Laboratory data

| compound | resistivity [μΩ cm], lab-measured |
|---|---|
| Cu (973.2 K) | 6.55 |
| Re (2773 K) | 132 |
| Ni (spectrographically standardized pure nickel, 878.2 K) | 40.2 |
| Cu0.7Zn0.3 (polycrystal, annealed, second sample, nominal composition, 293 K) | 6.17 |
| Mo2C (polycrystal, cph (L'_3), 300 K) | 133 |
| Ti5Si3 (293 K) | 50 |
| Fe0.156Ni0.844 (15 wt% Fe, 100 K) | 4.97 |
| Rh | 5.5 |
| Yb (Fm-3m, fcc, 298 K) | 25 |
| Al0.0090Mg0.9910 (273 K) | 5.92 |
| Cu (hard drawn, 293 K) | 1.78 |
| Au0.96Zn0.04 (ordered solid solution) | 5.82 |
| Cu (under normal conditions) | 1.712 |
| Gd0.50Cr0.50 (amorphous, 298 K) | 202 |
| U (orthorhombic, along [001], 273 K) | 26.2 |
| Cu0.8Ni0.2 (as received, 295 K) | 26 |
| Al (fcc, 293 K) | 2.74 |
| Eu (residual resistivity subtracted, 200 K) | 78 |
| Ag (near room temperature, 298 K) | 1.59 |
| Fe0.5Mn0.5 (γ (fcc), 298 K) | 74 |
| CoSi2 (film, 298 K) | 15 |
| Ca12Al14O33 (conductivity; electron-doped electride, metallic, 298 K) | 555.6 |
| Ni0.771Fe0.229 (78 wt% Ni permalloy, 298 K) | 16 |
| Nb0.85Ti0.15 (polycrystal, annealed 1000 C, water quenched, 300 K) | 25 |